As measured, Au (100 g load, polished specimen, 298 K) is found to have a Knoop hardness of 40 kgf/mm².

As measured, SiO2 (amorphous, synthetic quartz glass) is found to have a Knoop hardness of 650 kgf/mm².

As measured, BN (cubic, typical value for cutting-tool material, 298 K) is found to have a Knoop hardness of 5000 kgf/mm².

As measured, Cu (film, electroplated copper test block, 50 gf load) is found to have a Knoop hardness of 127.8 kgf/mm².

As measured, NbSi2 (100 g load) is found to have a Knoop hardness of 1050 kgf/mm².

As measured, CaF2 is found to have a Knoop hardness of 120 kgf/mm².

As measured, CaSO4(H2O)2 (gypsum) is found to have a Knoop hardness of 32 kgf/mm².

AuIn was studied experimentally, and its Knoop hardness equals 88 kgf/mm².